{"formula": "SnAlBr5", "source": "experimental", "melting point [°C]": 183}
{"formula": "PbI2 (2H)", "source": "experimental", "melting point [°C]": 408}
{"formula": "Rh (cubic)", "source": "experimental", "melting point [°C]": 1964}
{"formula": "CeO2", "source": "experimental", "melting point [°C]": 2400}
{"formula": "MgCr2O4 (spinel)", "source": "experimental", "melting point [°C]": 2250}
{"formula": "Pt3Ta (congruent)", "source": "experimental", "melting point [°C]": 2065}
{"formula": "GdB6 (incongruent, approximate)", "source": "experimental", "melting point [°C]": 2500}
{"formula": "TiB2 (polycrystal, purity > 98%)", "source": "experimental", "melting point [°C]": 3160}